The conduction band of RbSb lies about 0.88 eV above its valence band. What is the band gap of InAs0.4Sb0.6? It is 0.1 eV.